Reported measurements

compound, source, bond length [Å]
"Nd2SeSiO4 (Pbcm, shortest Nd-Se, Nd(1) site, for Nd-Se)", experimental, 2.978
"Zn(CN)2 (P-43m, for Zn-N)", experimental, 2.037
"AgCNO (orthorhombic, fulminate, for N-O)", experimental, 1.25
"PbUO4 (Pbcm, shortest U-O distance, for U-O)", experimental, 1.848